Reported measurements

KAlSi3O8 (orthoclase) by measurement -> formation enthalpy -3853 kJ/mol
CdAl2O4 (cubic, 298 K) by measurement -> formation enthalpy -1916.9 kJ/mol
Al(OH)3 (298 K) by measurement -> formation enthalpy -1273 kJ/mol
ZnS (P63mc, wurtzite, 298 K) by measurement -> formation enthalpy -192.6 kJ/mol
LiNO3 (298 K) by measurement -> formation enthalpy -481.6 kJ/mol
Al2O3 (R-3c, α) by measurement -> formation enthalpy -1676.4 kJ/mol
Pt5Se4 (monoclinic, 298 K) by measurement -> formation enthalpy -242.7 kJ/mol
MgSiO3 (majorite, 298 K) by measurement -> formation enthalpy -1516 kJ/mol
Na2Al2Si1.7O7.4(H2O)2.3 (298 K) by measurement -> formation enthalpy -4578 kJ/mol
Fe2Ti (298 K) by measurement -> formation enthalpy -87.446 kJ/mol
AlCl3(H2O)6 (hexagonal, 298 K) by measurement -> formation enthalpy -2691.6 kJ/mol
C (diamond, 298 K) by measurement -> formation enthalpy 1.88 kJ/mol